In the laboratory, Ni (cubic, adiabatic, 298 K) shows an elastic constant C11 of 251 GPa.
According to lab measurements, LiNbO3 (constant electric field) has an elastic constant C11 of 198 GPa.
In the laboratory, Ag0.96Au0.04 (294 K) shows an elastic constant C11 of 124.27 GPa.
According to lab measurements, Fe (α) has an elastic constant C11 of 233 GPa.
In the laboratory, RbIn(SO4)2(H2O)12 (alum) shows an elastic constant C11 of 23.66 GPa.
In the laboratory, NH4Br (solid, 300 K) shows an elastic constant C11 of 34.14 GPa.
According to lab measurements, Ga (orthorhombic, adiabatic, 273 K) has an elastic constant C11 of 98 GPa.
According to lab measurements, Rb (298 K) has an elastic constant C11 of 2.89 GPa.
According to lab measurements, V (adiabatic, 298 K) has an elastic constant C11 of 228 GPa.
In the laboratory, Cu2O shows an elastic constant C11 of 121 GPa.
In the laboratory, Be (75 K) shows an elastic constant C11 of 299.4 GPa.
According to lab measurements, C (Fd-3m, diamond, adiabatic) has an elastic constant C11 of 1100 GPa.
In the laboratory, KBr (Fm-3m, NaCl structure, adiabatic, 973 K) shows an elastic constant C11 of 15.4 GPa.
According to lab measurements, HgS (α, 300 K) has an elastic constant C11 of 35 GPa.
In the laboratory, GaSe shows an elastic constant C11 of 106.4 GPa.
According to lab measurements, In (tetragonal) has an elastic constant C11 of 45.2 GPa.
According to lab measurements, Pb (Fm-3m, fcc, 300 K) has an elastic constant C11 of 49.53 GPa.
According to lab measurements, Ti (P63/mmc, hcp, 4 K) has an elastic constant C11 of 176 GPa.
According to lab measurements, KCl (700 K) has an elastic constant C11 of 28.2 GPa.
In the laboratory, U (α, 293 K) shows an elastic constant C11 of 215 GPa.
According to lab measurements, HgSe has an elastic constant C11 of 69 GPa.
In the laboratory, CdTe (300 K) shows an elastic constant C11 of 53.5 GPa.
According to lab measurements, Na (115 K) has an elastic constant C11 of 8.03 GPa.
According to lab measurements, RbBr (80 K) has an elastic constant C11 of 37.25 GPa.
According to lab measurements, ZnO (P63mc, wurtzite) has an elastic constant C11 of 190 GPa.
In the laboratory, Al2O3 (R-3c, corundum, 900 K) shows an elastic constant C11 of 472.3 GPa.
According to lab measurements, GaAs has an elastic constant C11 of 117.6 GPa.
According to lab measurements, W has an elastic constant C11 of 515 GPa.
In the laboratory, CaF2 shows an elastic constant C11 of 174 GPa.
According to lab measurements, Ta (473 K) has an elastic constant C11 of 256.54 GPa.
In the laboratory, BaF2 (300 K) shows an elastic constant C11 of 91.1 GPa.
In the laboratory, Sm3Ga5O12 (garnet, 293 K) shows an elastic constant C11 of 280.76 GPa.